Cu (Fm-3m, fcc, mean over 0-100 C, 273 to 373 K) by measurement -> heat capacity 24.5 J/(mol K)